Values from experiment

compound, source, density [g/cm³]
Na2ZrSiO5 (orthorhombic), measured, 3.605
"Ag3AsS3 (proustite, pure mineral)", measured, 5.57
"S (rounded value, 298 K)", measured, 2
CoCO3 (given as relative density), measured, 4.13
"FeS2 (Pa-3, pyrite, 298 K)", measured, 5.013
"SmAlO3 (perovskite, from unit-cell volume)", measured, 7.161
Gd0.556Mg0.67Al10.33O17 (β''-Al2O3), measured, 3.59
Na (printed as specific gravity), measured, 0.98